Experimental results

Experiment gives PF2Cl3 (molecular) a melting point of -63 °C.